Reported measurements

By experiment, one obtains for Ge (highest mobility, 300 K) an electron mobility of 3900 cm²/(V s).
By experiment, one obtains for ZnO (film, 4e+20 carriers per cm³, In-doped, sprayed at 375 C, Hall) an electron mobility of 16 cm²/(V s).
By experiment, one obtains for InN (film, 2.4e+18 carriers per cm³, In-polar MBE epilayer, high dislocation density, (102) XRD FWHM 2200 arcsec, Hall) an electron mobility of 1000 cm²/(V s).
By experiment, one obtains for GaAs (chromium-compensated) an electron mobility of 2500 cm²/(V s).
Measurements on TiO2 (Nb-doped, n-type, electron density taken equal to Nb content, 1273 K) yield an electron mobility of 0.1 cm²/(V s).
By experiment, one obtains for GaP (F-43m, 2e+16 carriers per cm³, zincblende, epitaxially grown, 85 K) an electron mobility of 2100 cm²/(V s).
By experiment, one obtains for CdF2 (Fm-3m) an electron mobility of 19 cm²/(V s).
Measurements on PbSe (Fm-3m, halite, high purity, 300 K) yield an electron mobility of 1500 cm²/(V s).
Measurements on GaAs0.967Sb0.033 (film, 1.1e+16 carriers per cm³, vapour-grown epitaxial single crystal, 300 K) yield an electron mobility of 5370 cm²/(V s).
Measurements on GaAs (2e+14 carriers per cm³, n-type, liquid phase grown, 300 K) yield an electron mobility of 7900 cm²/(V s).
Measurements on InAs0.09Sb0.91 (polycrystal, 6.5e+16 carriers per cm³, macrocrystalline, zone refined, 300 K) yield an electron mobility of 47400 cm²/(V s).
By experiment, one obtains for Ga0.47In0.53As (film, 2.5e+15 carriers per cm³, nominally undoped n-type MOCVD epilayer on InP, nearly lattice-matched, Hall, 300 K) an electron mobility of 11900 cm²/(V s).
Measurements on InAs0.04Sb0.96 (film, 2.3e+16 carriers per cm³, melt-epitaxy epilayer, Hall, 300 K) yield an electron mobility of 60000 cm²/(V s).
By experiment, one obtains for ZnO an electron mobility of 100 cm²/(V s).
Measurements on GaAs (4e+15 carriers per cm³, n-type, Czochralski-grown, approximate, 298 K) yield an electron mobility of 7000 cm²/(V s).
Measurements on Pb0.99Gd0.01Te (nominal 1 at% Gd, degenerate n-type, Hall, 4.2 K) yield an electron mobility of 4000000 cm²/(V s).
Measurements on Pb5Sb8S17 (n-type, Hall, 295 K) yield an electron mobility of 1 cm²/(V s).
Measurements on InSb (F-43m, 7e+16 carriers per cm³, zinc blende, n-type, Hall) yield an electron mobility of 48500 cm²/(V s).
By experiment, one obtains for CdTe (impurity concentration 1e18 cm-3, 300 K) an electron mobility of 800 cm²/(V s).
By experiment, one obtains for Cu an electron mobility of 40 cm²/(V s).
Measurements on ZnO (P63mc, film, 3.5e+19 carriers per cm³, wurtzite, n-type, MOCVD film on sapphire) yield an electron mobility of 13.21 cm²/(V s).
By experiment, one obtains for GaN (film, 1.8e+18 carriers per cm³, Si-doped MOCVD layer on sapphire, Hall, 300 K) an electron mobility of 250 cm²/(V s).
By experiment, one obtains for S (orthorhombic, thermally activated hopping, drift, 292 K) an electron mobility of 0.00055 cm²/(V s).
By experiment, one obtains for CdSe (near-intrinsic impurity level, 300 K) an electron mobility of 800 cm²/(V s).